Values from experiment

## MnFe2O4 (spinel, listed for 800 °C)
Lab-measured results
linear thermal expansion coefficient: 12.5 10⁻⁶/K

## (ZrO2)0.97(Y2O3)0.03 (polycrystal, tetragonal, 298 to 1073 K)
Lab-measured results
linear thermal expansion coefficient: 10.6 10⁻⁶/K